Measured properties

When Cl2 (solid) is measured, the melting point is -101.3 °C. When MnS (α, cubic) is measured, the melting point is 1610 °C. Researchers measured Al4SiO8 and found that its melting point is 1850 °C. When NH4GaCl4 is measured, the melting point is 275 °C. When AlCl3 (hexagonal, above 1 atm sublimation point of 180 C) is measured, the melting point is 192.6 °C. Researchers measured VN (fcc) and found that its melting point is 2050 °C. Researchers measured MgSiO3 (protoenstatite, incongruent, to forsterite + liquid) and found that its melting point is 1557 °C. Researchers measured Ba (bcc) and found that its melting point is 725 °C. Researchers measured Pd3Pb2Te2 (Pmmn, pašavaite) and found that its melting point is 500 °C. Researchers measured Rh0.392Ni0.608 and found that its melting point is 1512 °C. When Ni (99.94% Ni) is measured, the melting point is 1455 °C. Researchers measured K2PuCl5 (incongruent) and found that its melting point is 611 °C. Researchers measured SiH2Br2 and found that its melting point is -70.1 °C. Researchers measured BeNi and found that its melting point is 1492 °C. When SbCl5 is measured, the melting point is 3.5 °C. Researchers measured Mo and found that its melting point is 2612 °C. Researchers measured Zn3Sb2 and found that its melting point is 570 °C. When PbO (in air) is measured, the melting point is 888 °C. Researchers measured LaNi5 and found that its melting point is 1325 °C. Researchers measured I(OSO2F)3 and found that its melting point is 32 °C. Researchers measured Ni46.5Se53.5 (sederholmite, Ni-deficient Ni1-xSe, congruent composition) and found that its melting point is 959 °C. When OsSi2 (incongruent (peritectic)) is measured, the melting point is 1640 °C. When SiC (zincblende) is measured, the melting point is 2800 °C. When Se (crystalline) is measured, the melting point is 220 °C.